Experimental results

According to lab measurements, LiSi (I41/a) has a unit cell of a = 9.35 Å.
In the laboratory, Ti(AlBr4)2 shows a unit cell of a = 13.77 Å, b = 8.07 Å, c = 12.44 Å.
According to lab measurements, Ti0.1Os0.9 (P63/mmc, hcp) has a unit cell of a = 2.74 Å, c = 4.35 Å.
According to lab measurements, MgNH (P6322, hexagonal) has a unit cell of a = 11.57 Å, c = 3.68 Å.
According to lab measurements, GdB2 (hexagonal) has a unit cell of a = 3.32 Å, c = 3.93 Å.
According to lab measurements, CrSBr (294 K) has a unit cell of a = 3.5 Å, b = 4.76 Å, c = 7.96 Å.
According to lab measurements, Zn0.5016Mn0.4984S (P63mc, wurtzite, annealed at 1200 C) has a unit cell of a = 3.9 Å, c = 6.36 Å.
According to lab measurements, Ag3.75Pb4.50(Sb7.75Bi4)S24 (lazerckerite, monoclinic) has a unit cell of a = 13.21 Å, b = 19.46 Å, c = 8.4 Å.
In the laboratory, UAl3 (Pm-3m, Cu3Au type) shows a unit cell of a = 4.29 Å.
According to lab measurements, Mn3P (Fe3P type) has a unit cell of a = 9.18 Å, c = 4.61 Å.
According to lab measurements, K2TeCl6 (Fm-3m, K2PtCl6 type (J1_1)) has a unit cell of a = 10.16 Å.
According to lab measurements, PbO2 (α) has a unit cell of a = 4.97 Å, b = 5.94 Å, c = 5.49 Å.
In the laboratory, KZnF3 shows a unit cell of a = 4.05 Å.
In the laboratory, Cs2KCoF6 (Fm-3m, cubic elpasolite) shows a unit cell of a = 9 Å.
In the laboratory, CuI (F-43m, zinc blende) shows a unit cell of a = 6.05 Å.
In the laboratory, Os (P63/mmc, hcp, 298 K) shows a unit cell of a = 2.73 Å, c = 4.31 Å.
According to lab measurements, Ba6Nd2Fe4O15 (P63mc, Ba6Nd2Al4O15 type) has a unit cell of a = 11.81 Å, c = 7.08 Å.
According to lab measurements, Ba7Al13 (P-3m1, trigonal, listed as BaAl2, stoichiometry later revised to Ba7Al13) has a unit cell of c = 17.27 Å.
In the laboratory, ThCo3 (R-3m, PuNi3 type) shows a unit cell of a = 5.04 Å, c = 24.64 Å.
In the laboratory, Ba2ZnCoF9 (tetragonal) shows a unit cell of a = 20.52 Å, c = 15.4 Å.
According to lab measurements, Li2ZnGe (P-3m1, low-temperature β, Li2ZnSi type) has a unit cell of a = 4.33 Å, c = 16.47 Å.
In the laboratory, Fe2.8Sn0.2O4 (powder) shows a unit cell of a = 8.45 Å.
According to lab measurements, C (graphite) has a unit cell of a = 2.46 Å, c = 6.74 Å.
In the laboratory, NaFeAs (orthorhombic, below structural transition at 52 K) shows a unit cell of a = 5.59 Å, b = 5.57 Å, c = 6.99 Å.